Experimental results

As measured, Ge (diamond, 298 K) is found to have a density of 5323 kg/m³.
Bi2O3 (P-4b2, β, 298 K) was studied experimentally, and its density equals 9195 kg/m³.
As measured, Eu2(WO4)3 (C2/c) is found to have a density of 7440 kg/m³.
Sb2O3 (293 K) was studied experimentally, and its density equals 5670 kg/m³.
As measured, P (white, 293 K) is found to have a density of 1820 kg/m³.
As measured, Ni (100 K) is found to have a density of 8950 kg/m³.
Fe (whisker) was studied experimentally, and its density equals 7833 kg/m³.
As measured, Ni (fcc, solid at the melting point, 1726 K) is found to have a density of 8210 kg/m³.